Hf2Rh is a metal, with no bandgap. HfV2 has a bandgap of 0 eV. It is a metal.